When LiAl(Si2O5)2 (petalite, specific gravity) is measured, the density is 2.4 g/cm³.
When Al2CO (wurtzite type, X-ray density) is measured, the density is 3.1 g/cm³.
When Tb2GeSe5 (α, tetragonal, experimental) is measured, the density is 6.5 g/cm³.
Researchers measured CaB3O4(OH)3(H2O) (colemanite, specific gravity, rounded) and found that its density is 2.5 g/cm³.
Researchers measured U3Si and found that its density is 16 g/cm³.
Researchers measured FeSO4(H2O)5 (siderotil, triclinic) and found that its density is 2.2 g/cm³.
When K2CrO4(Cr(OH)CrO4)2 (amorphous, amorphous powder, 287 K) is measured, the density is 2.3 g/cm³.
When HgTlTe2 (tetragonal, calculated from X-ray cell) is measured, the density is 8.4 g/cm³.
When Fe80P16C3B1 (amorphous, metallic glass) is measured, the density is 7.3 g/cm³.
When Ba(ClO3)2(H2O) (monoclinic, 298 K) is measured, the density is 3.2 g/cm³.
Researchers measured UPt3 (hcp) and found that its density is 19 g/cm³.
Researchers measured KAl3Si3O10(OH)2 (muscovite, 298 K) and found that its density is 2.8 g/cm³.
Researchers measured Ag (polycrystal, >99% pure, annealed, 298 K) and found that its density is 10 g/cm³.
When Sb2Te3 is measured, the density is 6.5 g/cm³.
Researchers measured Cr (specific gravity 60/60 F, 289 K) and found that its density is 7.1 g/cm³.
When Gd is measured, the density is 7.9 g/cm³.